PuAs (Fm-3m, NaCl type) by measurement -> unit cell a = 5.861 Å
PrRu3B2 (P6/mmm, hexagonal CeCo3B2 type) by measurement -> unit cell c = 3.015 Å
Rh12Ga5.95Ge11.05 (defect silicide type) by measurement -> unit cell a = 5.68 Å
As (R-3m, A7) by measurement -> unit cell a = 3.78 Å, c = 10.59 Å
Fe2O3 (R-3c, hematite) by measurement -> unit cell a = 5.029 Å, c = 13.73 Å
Th (fcc) by measurement -> unit cell a = 5.08 Å
Ba2SnS4(H2O)11 (triclinic) by measurement -> unit cell a = 7.631 Å, b = 7.919 Å, c = 15.583 Å
Ba14Li6N6Na10 (F-43m, 293 K) by measurement -> unit cell a = 17.799 Å
GeSn0.5Pb1.5SeS3 (cubic high-temperature Pb2GeS4 type) by measurement -> unit cell a = 14.14 Å
Pb6Ca4(PO4)4(SiO4)2 (P63/m, apatite) by measurement -> unit cell a = 9.666 Å, c = 7.07 Å
Na (cubic) by measurement -> unit cell a = 4.29 Å
Co(ClO4)2(H2O)6 (pseudohexagonal cell) by measurement -> unit cell a = 15.52 Å, c = 5.26 Å